- Ca3Ti2O7 (incongruent): melting point (measured) 2020 K
- FeS: melting point (measured) 1466 K
- Cd (IPTS-68 scale): melting point (measured) 594.26 K
- K2MgCl4: melting point (measured) 708 K
- Ni (polycrystal, commercial purity): melting point (measured) 1726 K
- NdB6 (congruent): melting point (measured) 2883 K
- Cu3SbSe4 (may be onset of peritectic decomposition): melting point (measured) 721 K
- MnSiO3: melting point (measured) 1543 K
- TaC (Fm-3m, rock salt (B1), maximum over the carbon-deficient composition range): melting point (measured) 4250 K
- CsCl (β): melting point (measured) 918 K
- CoSi: melting point (measured) 1690 K
- AgI (Im-3m, α, cubic b.c. (B23)): melting point (measured) 831 K